Values from experiment

composition	Poisson's ratio (measured)
Co2SiO4 (Pnma, olivine, Hill average of single-crystal constants, 298 K)	0.316
TlBr (Pm-3m, CsCl type, Hill average of single-crystal constants, 293 K)	0.324
Ge10Se90 (amorphous, 293 K)	0.307
Ti (298 K)	0.32
Rb (Im-3m, bcc)	0.29
Mg3Al2(SiO4)3 (Ia-3d, pyrope garnet)	0.28
Ti (P63/mmc, α (hcp), high purity, 298 K)	0.34
ZnS	0.3
V (Im-3m, bcc, 298 K)	0.35
Sr(NO3)2 (Hill average of single-crystal elastic constants, 293 K)	0.347
LiTaO3 (trigonal, Hill average of single-crystal elastic constants, 298 K)	0.207
Cd (polycrystal)	0.295
Si3N4 (amorphous, film, stoichiometric LPCVD)	0.27
Mg64Ni21Nd15 (amorphous)	0.324
SiC (F-43m, 3C)	0.28
Al2O3 (ceramic, 99.9% alumina, 298 K)	0.22